Laboratory data

By experiment, one obtains for Cr0.09Ti0.91 (β, intrinsic diffusion coefficient in alloy, for Cr, 1258 K) a diffusion coefficient of 3.7e-09 cm²/s.
By experiment, one obtains for Co0.503Al0.497 (Pm-3m, B2, for Co, 1523 K) a diffusion coefficient of 2.8e-10 cm²/s.
Measurements on CoO (chemical diffusion coefficient, Li-doped x=11.8e-3, in air, for Co, 1273 K) yield a diffusion coefficient of 3.7e-07 cm²/s.
By experiment, one obtains for ThO2 (Fm-3m, fluorite, reactor grade, for U, 1823 K) a diffusion coefficient of 3e-13 cm²/s.